Reported measurements

AsS (at 600 nm, realgar, greatest principal value, 298 K) | measured | refractive index 2.688
CuI (F-43m, at 535 nm, marshite, zincblende) | measured | refractive index 2.385
Na (at 589 nm) | measured | refractive index 0.048
Cs2SO4 (at 434 nm, least principal value) | measured | refractive index 1.5705
K2Ce(NO3)5(H2O)2 (at 546.1 nm, middle principal value) | measured | refractive index 1.5524
Lu2SiO5 (Ce-doped) | measured | refractive index 1.83
KAl2(AlSi3O10)(OH)2 (at 442.5 nm, muscovite, slow ray, 48.68 um thick sheet) | measured | refractive index 1.609
As (middle principal value) | measured | refractive index 3.6
SiO2 (amorphous, film, CVD film, about 9 at.% H) | measured | refractive index 1.46
Na3PO4(H2O)12 (at 589 nm) | measured | refractive index 1.446
TiO2 (P42/mnm, rutile, pigment, average over directions, visible light) | measured | refractive index 2.7
CaTh(PO4)2 (P21/c, at 589 nm, brabantite, monazite type, middle principal value) | measured | refractive index 1.73
ZnS (infrared ATR crystal) | measured | refractive index 2.2
Mg3(AsO4)2(H2O)8 (C2/m, at 589 nm, hörnesite, monoclinic, middle principal value) | measured | refractive index 1.571
Pb5(VO4)3Cl (at 589 nm, vanadinite, along c) | measured | refractive index 2.27
Na0.43K0.65Mg2.23Ca0.65Sr0.09Ba0.07Fe0.09Al6.80Si29.05O72(H2O)18.99 (at 589 nm, ferrierite, natural sample, analysed composition, middle principal value) | measured | refractive index 1.482